GaPO4 (F-43m, high-cristobalite, high-temperature form) by measurement -> unit cell a = 7.148 Å
Mg2Al3(AlSi5O18) (indialite, beryl type) by measurement -> unit cell a = 9.77 Å, c = 9.352 Å
GaSe (ε) by measurement -> unit cell a = 3.755 Å
Co3S4 (Fd-3m, linnaeite, spinel) by measurement -> unit cell a = 9.457 Å
EuOBr (P4/nmm, PbFCl type) by measurement -> unit cell a = 3.908 Å
Hg0.2Pb0.8 (Fm-3m, fcc solid solution) by measurement -> unit cell a = 4.866 Å
B (P-4n2, tetragonal) by measurement -> unit cell a = 8.74 Å, c = 5.07 Å
Al2Mg0.5Gd0.5 (P63/mmc) by measurement -> unit cell c = 8.88 Å